Values from experiment

According to lab measurements, Au (fcc, annealed, typical value, 298 K) has a Vickers hardness of 25 kgf/mm².
According to lab measurements, Al2O3 (R-3c, α, load 0.05 kgf) has a Vickers hardness of 2100 kgf/mm².
In the laboratory, GdB6 shows a Vickers hardness of 2300 kgf/mm².
According to lab measurements, Si3N4 (ceramic, sintered tool ceramic) has a Vickers hardness of 1850 kgf/mm².
According to lab measurements, TiC (fcc, microhardness, 50 g load) has a Vickers hardness of 3200 kgf/mm².
In the laboratory, BN (cubic) shows a Vickers hardness of 4000 kgf/mm².
In the laboratory, U (Cmcm, α, 298 K) shows a Vickers hardness of 200 kgf/mm².
In the laboratory, Si3N4 (ceramic) shows a Vickers hardness of 1600 kgf/mm².